Laboratory data

Researchers measured TiN (ceramic, 88% dense, nitrogen-deficient, 773.2 K) and found that its thermal conductivity is 0.267 W/(cm K). When C (Fd-3m, polycrystal, diamond, CVD diamond, maximum of k(T), 168 K) is measured, the thermal conductivity is 28 W/(cm K).